{"formula": "Pb14Ag5Sb21S48 (fizelyite)", "source": "lab-measured", "unit cell": "a = 13.167 Å, b = 19.246 Å, c = 8.7 Å"}
{"formula": "AgI (P63mc, β (wurtzite), 296 K)", "source": "lab-measured", "unit cell": "a = 4.599 Å, c = 7.52 Å"}
{"formula": "La0.6Sr0.4Fe0.3Mn0.7O3 (R-3c, powder, rhombohedral perovskite)", "source": "lab-measured", "unit cell": "a = 5.497 Å, c = 13.37 Å"}
{"formula": "LaB6 (cubic hexaboride)", "source": "lab-measured", "unit cell": "a = 4.156 Å"}
{"formula": "BaHI (P4/nmm, PbFCl type)", "source": "lab-measured", "unit cell": "a = 4.818 Å, c = 7.851 Å"}
{"formula": "PbTe (doped with 0.53 at.% Bi)", "source": "lab-measured", "unit cell": "a = 6.461 Å"}
{"formula": "Mg3Si2O5(OH)4 (orthochrysotile)", "source": "lab-measured", "unit cell": "a = 5.34 Å, b = 9.2 Å, c = 14.63 Å"}
{"formula": "CaMg(AsO4)F (tilasite)", "source": "lab-measured", "unit cell": "a = 6.688 Å, b = 8.944 Å, c = 7.57 Å"}